Reported measurements

composition & method & cohesive energy [eV per atom] \\
\hline
NiS (R3m, millerite) & experiment & 4.12 \\
Au (at 0 K) & experiment & 3.78 \\
Fe (heat of sublimation) & experiment & 4.34 \\
Ir (from enthalpy values) & experiment & 6.9 \\